{"formula": "PuF6 (orthorhombic, triple point)", "source": "experimental", "melting point [°C]": 51.59}